FeS was studied experimentally, and its melting point equals 1190 °C. As measured, Pb3As4S9 (incongruent) is found to have a melting point of 458 °C. SbF5 was studied experimentally, and its melting point equals 8.3 °C. As measured, GdCrO3 (perovskite, congruent) is found to have a melting point of 2350 °C.